{"formula": "BiI3", "source": "experimental", "melting point [K]": 683}
{"formula": "SnTe (Fm-3m, halite, maximum melting point)", "source": "experimental", "melting point [K]": 1080}
{"formula": "P (white (P4))", "source": "experimental", "melting point [K]": 317.3}
{"formula": "Cd", "source": "experimental", "melting point [K]": 594.1}
{"formula": "Ag3AsS3 (hexagonal)", "source": "experimental", "melting point [K]": 763}
{"formula": "P4O10 (hexagonal, under own vapour pressure, 3690 mm Hg)", "source": "experimental", "melting point [K]": 693}
{"formula": "AuPb2", "source": "experimental", "melting point [K]": 527}
{"formula": "Fe3O4 (β)", "source": "experimental", "melting point [K]": 1874}
{"formula": "CuCs4(PO3)6 (congruent)", "source": "experimental", "melting point [K]": 839}
{"formula": "Ce (delta, bcc)", "source": "experimental", "melting point [K]": 1071}
{"formula": "MnO (cubic)", "source": "experimental", "melting point [K]": 2058}
{"formula": "Xe (fcc, triple point, 81.66 kPa)", "source": "experimental", "melting point [K]": 161.35}
{"formula": "CdIn2Se4 (P-42m, α, melting point or solidus)", "source": "experimental", "melting point [K]": 1188}
{"formula": "Pt5Sb (incongruent)", "source": "experimental", "melting point [K]": 1021}
{"formula": "WOF4", "source": "experimental", "melting point [K]": 379.15}
{"formula": "Cr2B5 (orthorhombic, not stable below 1672 K)", "source": "experimental", "melting point [K]": 2272}
{"formula": "CuCl", "source": "experimental", "melting point [K]": 700}
{"formula": "Hf (marked uncertain)", "source": "experimental", "melting point [K]": 2500}
{"formula": "K2SO4", "source": "experimental", "melting point [K]": 1341}
{"formula": "Ar (Fm-3m, fcc, triple point)", "source": "experimental", "melting point [K]": 83.806}
{"formula": "Ag2GeTe3 (melting or peritectic decomposition)", "source": "experimental", "melting point [K]": 603}
{"formula": "KI (cubic)", "source": "experimental", "melting point [K]": 954}
{"formula": "CaAl4O7", "source": "experimental", "melting point [K]": 2033}
{"formula": "Cs (bcc)", "source": "experimental", "melting point [K]": 302.9}
{"formula": "FeS", "source": "experimental", "melting point [K]": 1470}
{"formula": "Xe (Fm-3m, fcc)", "source": "experimental", "melting point [K]": 161.3}
{"formula": "PF3 (I)", "source": "experimental", "melting point [K]": 121.8}
{"formula": "Rb3Sb", "source": "experimental", "melting point [K]": 1006}
{"formula": "CdTe (fcc)", "source": "experimental", "melting point [K]": 1365}
{"formula": "W", "source": "experimental", "melting point [K]": 3665}
{"formula": "Ir (freezing point, IPTS-68 scale)", "source": "experimental", "melting point [K]": 2720}
{"formula": "CaTl4(P3O9)2 (incongruent)", "source": "experimental", "melting point [K]": 793}